Reported measurements

Measurements on Pb2Cl3(OH) (P6/m, penfieldite) yield a unit cell of a = 11.28 Å. Measurements on RuAsS (arsenopyrite type, 298 K) yield a unit cell of a = 5.945 Å. By experiment, one obtains for LiY9(SiO4)6O2 (P63/m, apatite, 100 K) a unit cell of a = 9.311 Å, c = 6.709 Å. By experiment, one obtains for ErCu2Ge2 (I4/mmm, CeAl2Ga2 type) a unit cell of a = 4.003 Å, c = 10.317 Å.